Reported measurements

According to lab measurements, Na2TiO3 (298 K) has a standard entropy of 121.8 J/(mol K).
According to lab measurements, MnWO4 (P2/c, hübnerite, 298.15 K) has a standard entropy of 140.6 J/(mol K).
In the laboratory, Th(NO3)4(H2O)5 (298 K) shows a standard entropy of 543 J/(mol K).
According to lab measurements, As2O3 (arsenolite, 298 K) has a standard entropy of 107.4 J/(mol K).
According to lab measurements, Cr (298 K) has a standard entropy of 23.85 J/(mol K).
According to lab measurements, Te (α, 298 K) has a standard entropy of 49.221 J/(mol K).